Values from experiment

## BaF2 (Fm-3m, fluorite, 80 K)
Experimental results
electronic permittivity: 2.157

## RbF (Fm-3m, NaCl type)
Experimental results
electronic permittivity: 1.9

## CuInS2 (from refractive index squared, 298 K)
Experimental results
electronic permittivity: 6.3

## TlBr (square of refractive index)
Experimental results
electronic permittivity: 5.4

## BaTiO3 (tetragonal, along c)
Experimental results
electronic permittivity: 5.07

## AgCl
Experimental results
electronic permittivity: 3.9

## CaF2 (Fm-3m, fluorite)
Experimental results
electronic permittivity: 2.045

## AlN (film, cubic, single-oscillator extrapolation of index, polycrystalline film laser-deposited in 0.1 Pa nitrogen)
Experimental results
electronic permittivity: 3.92

## TlBr (table mostly at 300 K)
Experimental results
electronic permittivity: 5.4

## Ce2S3 (polycrystal, square of refractive index, 1 to 13 um)
Experimental results
electronic permittivity: 6.25

## MgO (cubic)
Experimental results
electronic permittivity: 3

## Gd2O3 (square of refractive index)
Experimental results
electronic permittivity: 4.41

## LiF
Experimental results
electronic permittivity: 1.96

## Sn (Fd-3m, α, optical dielectric constant, empirical)
Experimental results
electronic permittivity: 24

## CdS (P63mc, wurtzite)
Experimental results
electronic permittivity: 5.24

## CdP2 (tetragonal, along c, 300 K)
Experimental results
electronic permittivity: 7.7

## ZnTe (cubic, 300 K)
Experimental results
electronic permittivity: 7.3

## LiI (from n squared)
Experimental results
electronic permittivity: 3.8

## RbBr (298 K)
Experimental results
electronic permittivity: 2.34

## CdO (Fm-3m, cubic)
Experimental results
electronic permittivity: 5.4

## MnSe (α, between 0.1 and 1.0 eV)
Experimental results
electronic permittivity: 8

## CdS (P63mc, wurtzite, in the basal plane, 290 K)
Experimental results
electronic permittivity: 5.3

## CsI
Experimental results
electronic permittivity: 3.07

## SiC (F-43m, 3C)
Experimental results
electronic permittivity: 6.5

## GaAs (F-43m, zincblende, 300 K)
Experimental results
electronic permittivity: 10.89

## Si (Fd-3m, diamond, square of refractive index, 300 K)
Experimental results
electronic permittivity: 11.7

## CdSe (optical frequency)
Experimental results
electronic permittivity: 6.2

## Eu3O4 (Pnma, CaFe2O4 type)
Experimental results
electronic permittivity: 4.15

## Ge
Experimental results
electronic permittivity: 16.5

## SiC (P63mc, 6H, along c, 300 K)
Experimental results
electronic permittivity: 6.7

## SnTe (cubic, 298 K)
Experimental results
electronic permittivity: 46.3

## ZnSe (zincblende)
Experimental results
electronic permittivity: 5.9